Q: What linear thermal expansion coefficient has been measured for MoSi2 (ceramic, 293 to 1273 K)?
A: 9.2 10⁻⁶/K.

Q: What linear thermal expansion coefficient has been measured for Sc (673 K)?
A: 11.4 10⁻⁶/K.

Task: give the experimental result for Al2O3 (in the basal plane, 298 K).
Answer: linear thermal expansion coefficient 4.89 10⁻⁶/K

Task: give the experimental result for In2O3 (Ia-3, bixbyite).
Answer: linear thermal expansion coefficient 6.7 10⁻⁶/K